{"formula": "Ce (298.15 K)", "source": "experimental", "standard entropy [J/(mol K)]": 69.454}
{"formula": "BeF2 (alpha)", "source": "experimental", "standard entropy [J/(mol K)]": 53.35}